Values from experiment

Ba3LaNb3O12 (ceramic, at microwave frequency) by measurement -> static permittivity 43.5
Ge by measurement -> static permittivity 15.36